Values from experiment

Experiments find that BaCu2Si2O7 has a Néel temperature of 9.2 K.